| compound | melting point [°C], experimental |
|---|---|
| SrF2 (Fm-3m, CaF2 type) | 1477 |
| CeGaSe3 | 1125 |
| Rb2FeCl4 | 489 |
| TiO2 (approximate) | 1830 |
| Mo5Si3 | 2150 |
| Na3SbS4(H2O)9 | 87 |
| (NH4)3Cu(NO3)5 | 151 |
| ZrCl2 (melts with decomposition) | 722 |
| NaF | 992 |
| K | 65 |
| FeO | 1424 |
| LaZn3 | 960 |